Measured properties

Nb0.79Ge0.21 (Pm-3n, A-15, onset of broad transition, metastable, liquid-quenched) by measurement -> superconducting temperature 17 K
Nb3Au0.75Pt0.25 (Pm-3n, A15) by measurement -> superconducting temperature 13 K
La1.8Sr0.2CuO4 (tetragonal, resistive midpoint) by measurement -> superconducting temperature 39 K
PtV3 by measurement -> superconducting temperature 3.2 K
Nb3Ge0.9Si0.1 (highest reported) by measurement -> superconducting temperature 20.3 K
HoNi2B2C by measurement -> superconducting temperature 8.6 K
Be by measurement -> superconducting temperature 0.022711 K
Nb3Sn (Pm-3n, A15, bronze-processed wire filaments, fully reacted 700 C/290 h) by measurement -> superconducting temperature 17.9 K
ZrIrSi (Pnma, Co2Si type, oP12) by measurement -> superconducting temperature 2.04 K
Be (amorphous, film, condensed amorphous phase) by measurement -> superconducting temperature 10 K
Tc (P63/mmc, hcp, approximate value) by measurement -> superconducting temperature 8 K
Ga (bulk) by measurement -> superconducting temperature 1.08 K